Measured properties

| compound | density [g/cm³], measured |
|---|---|
| Ca(NH4)2(PO3OH)2(H2O) (mundrabillaite, calculated from X-ray cell) | 2.09 |
| Ca10(PO4)6(OH)2 (hydroxyapatite, theoretical (fully dense) reference density) | 3.16 |
| Ni (specific gravity relative to water at 4 C) | 8.9 |
| AgCNO (cyanate) | 4 |
| Na2CO3 (printed as specific gravity) | 2.533 |
| CaSiO3 (α, monoclinic) | 2.905 |
| TiN (cubic (fcc)) | 5.4 |
| Cu5FeS4 (lo-bornite, tetragonal, natural mineral, 298 K) | 5.09 |
| P (amorphous, red phosphorus, type I) | 2.1 |
| Ta2Si (tetragonal) | 13.54 |
| UB4 | 9.38 |
| K2Si2O5 (orthorhombic, 298 K) | 2.456 |